{"formula": "YFe2 (amorphous, paramagnetic region, for Fe, 300 K)", "source": "measured", "quadrupole splitting [mm/s]": 0.42}
{"formula": "Fe0.93O (wüstite, component with 0.86 mm/s isomer shift, for Fe, 298 K)", "source": "measured", "quadrupole splitting [mm/s]": 0.78}
{"formula": "CaLaBaCu2.97Fe0.03O7 (P4/mmm, doublet A, Fe at Cu(1) chain site, fourfold oxygen coordination, for Fe, 298 K)", "source": "measured", "quadrupole splitting [mm/s]": 1.7}
{"formula": "Fe1.125Te (Fe1 site, second coordination ring around Fe2, three-site fit, for Fe, 298 K)", "source": "measured", "quadrupole splitting [mm/s]": 0.22}
{"formula": "Ti0.931Fe0.069 (β, 8 wt% Fe, homogenized, for Fe, 298 K)", "source": "measured", "quadrupole splitting [mm/s]": 0.2}
{"formula": "Fe2Zr (Fd-3m, C15, for Fe)", "source": "measured", "quadrupole splitting [mm/s]": 0.5}
{"formula": "CsSnCl3 (for Sn, 80 K)", "source": "measured", "quadrupole splitting [mm/s]": 1}
{"formula": "MnTiO3 (R-3, ilmenite, Fe2+ dopant in host, for Fe, 4.2 K)", "source": "measured", "quadrupole splitting [mm/s]": 1.6}